Laboratory data

Bi2Te3 (film, in film plane, 1000 nm thick, MBE, 298 K) | experimental | thermal conductivity 1.9 W/(m K)
AlN (ceramic, typical sintered substrate with sintering additives, 298 K) | experimental | thermal conductivity 190 W/(m K)
NbC (fcc) | experimental | thermal conductivity 14 W/(m K)
Nb0.4Ta0.6 (4.2 K) | experimental | thermal conductivity 1.9 W/(m K)
Cu (Fm-3m, polycrystal, fcc, oxygen-free copper, 273 to 373 K) | experimental | thermal conductivity 391 W/(m K)
W (273 K) | experimental | thermal conductivity 166 W/(m K)
LiSrAlF6 (P-31c, colquiriite, undoped, along a) | experimental | thermal conductivity 1.8 W/(m K)
B4C (ceramic, 11B-enriched (99.52% 11B), 97% dense, 360 K) | experimental | thermal conductivity 13 W/(m K)
Ti2AlN (lattice part, Wiedemann-Franz electronic part subtracted; sample with high residual resistivity ratio, 298 K) | experimental | thermal conductivity 31 W/(m K)
Ti1.008S2 (lattice part, in-plane, in the basal plane, 660 K) | experimental | thermal conductivity 1.8 W/(m K)
Fe (Armco, 99.92% pure, 293 K) | experimental | thermal conductivity 73 W/(m K)
Pt (Fm-3m, fcc) | experimental | thermal conductivity 71 W/(m K)
VN (Fm-3m, rock salt) | experimental | thermal conductivity 11 W/(m K)
Cu (200 K) | experimental | thermal conductivity 402 W/(m K)
Pd (Fm-3m, fcc) | experimental | thermal conductivity 70 W/(m K)
Fe3O4 (317.1 K) | experimental | thermal conductivity 4.4 W/(m K)
Ga (orthorhombic, along b, 293 K) | experimental | thermal conductivity 16 W/(m K)
Zn (hexagonal, 298 K) | experimental | thermal conductivity 111 W/(m K)
BN (hexagonal, pyrolytic BN, along a, 298 to 1033 K) | experimental | thermal conductivity 105 W/(m K)
Cu (589 K) | experimental | thermal conductivity 360 W/(m K)
Al69.2Pd22.6Mn8.2 (quasicrystal, microprobe composition, nominal Al71Pd21Mn8, 300 K) | experimental | thermal conductivity 2.2 W/(m K)
ZrC (Fm-3m, ceramic, rock salt, 1273 K) | experimental | thermal conductivity 35 W/(m K)
C (diamond, type IIa) | experimental | thermal conductivity 2400 W/(m K)
CuO (ceramic, 310.9 K) | experimental | thermal conductivity 18 W/(m K)
Cu (commercially pure, at 60% of melting temperature) | experimental | thermal conductivity 375 W/(m K)
Mo (373 K) | experimental | thermal conductivity 138 W/(m K)
Ni (99.9% pure, 373 K) | experimental | thermal conductivity 83 W/(m K)
U (orthorhombic, 293 K) | experimental | thermal conductivity 27 W/(m K)
Au (373 K) | experimental | thermal conductivity 293 W/(m K)
NaCl (Fm-3m, halite, 298 K) | experimental | thermal conductivity 6 W/(m K)
Ti0.16V0.1Ta0.74FeSb (half-Heusler, total, approximate, 975 K) | experimental | thermal conductivity 2.9 W/(m K)
CaSO4(H2O)2 (gypsum, 273 to 373 K) | experimental | thermal conductivity 1.3 W/(m K)